Measured properties

Q: What density has been measured for Ti3AlC2?
A: 4.2 g/cm³.

Q: What density has been measured for Ti1.87B50 (tetragonal, theoretical (X-ray) density)?
A: 2.6 g/cm³.

Q: What density has been measured for Ti (hexagonal)?
A: 4.5 g/cm³.

Task: give the experimental result for AlPO4 (trigonal, 298 K).
Answer: density 2.6 g/cm³

Task: give the experimental result for RuB1.1 (hexagonal, theoretical density).
Answer: density 9.4 g/cm³

Task: give the experimental result for KCaAl3Si5O16(H2O)6 (phillipsite).
Answer: density 2.2 g/cm³

Q: What density has been measured for CsZr2(PO4)3 (directly measured density)?
A: 3.7 g/cm³.

Task: give the experimental result for Be3N2.
Answer: density 2.7 g/cm³

Task: give the experimental result for YSb (298 K).
Answer: density 6 g/cm³

Q: What density has been measured for CaB6O8(OH)4(H2O)3 (P21/c, gowerite, measured specific gravity)?
A: 2 g/cm³.

Task: give the experimental result for Er2Si2O7 (P21/c).
Answer: density 6 g/cm³

Q: What density has been measured for Al3Ti (tetragonal)?
A: 3.4 g/cm³.

Q: What density has been measured for As (one allotrope, not named, 293 K)?
A: 5.7 g/cm³.

Task: give the experimental result for PuC (crystalline density, substoichiometric in carbon).
Answer: density 14 g/cm³

Task: give the experimental result for S (at STP).
Answer: density 2.1 g/cm³

Q: What density has been measured for La(CO3)(OH) (C2221, orthorhombic hydroxylbastnäsite-(La), calculated from X-ray cell)?
A: 4.6 g/cm³.

Q: What density has been measured for Rb2KAlF6 (Fm-3m, elpasolite, X-ray density, 293 K)?
A: 3.6 g/cm³.

Task: give the experimental result for MnWO4.
Answer: density 7.2 g/cm³

Task: give the experimental result for Na4P2O7(H2O)10 (specific gravity relative to water).
Answer: density 1.8 g/cm³

Task: give the experimental result for Sn (beta (white tin)).
Answer: density 7.4 g/cm³

Task: give the experimental result for WC.
Answer: density 16 g/cm³

Q: What density has been measured for Se (P3121, trigonal gray)?
A: 4.8 g/cm³.

Task: give the experimental result for FeS2 (Pa-3, pyrite, X-ray density).
Answer: density 5 g/cm³

Q: What density has been measured for As (yellow (As4), 298 K)?
A: 2 g/cm³.